Values from experiment

formula	cohesive energy (lab-measured) [kJ/mol]
Y (enthalpy of atomization at 298 K, 298 K)	410
Sn (atomization enthalpy at 0 K, 0 K)	301
Ba (sublimation enthalpy to monatomic gas at 0 K, 0 K)	179.8
Mn3O4 (atomisation enthalpy at 298 K, 298.15 K)	3226.6